formula, source, density [g/cm³]
SrCu2(BO3)2 (tetragonal), measured, 4.1
Ir (at STP), measured, 22.56
Pr (hex), measured, 6.77
"Mo3Si2 (tetragonal, theoretical density)", measured, 8.08
ZnWO4 (wolframite), measured, 7.87
"CuN3 (tetragonal, 298 K)", measured, 3.26
"Kr (solid, solid at melting point)", measured, 2.801
Ba0.56Sr0.44ZrO3 (theoretical X-ray density), measured, 5.89